Reported measurements

compound, source, zone-centre TO phonon [meV]
"Ga0.3In0.7Sb (polycrystal, 300 K)", lab-measured, 26